Measured properties

formula & method & isomer shift [mm/s] \\
\hline
AuSb2 (against Pt source at 4.2 K, for Au) & experiment & 2.3 \\
Fe0.9O (against metallic Fe; Fe2+ site B, for Fe, 297 K) & experiment & 0.86 \\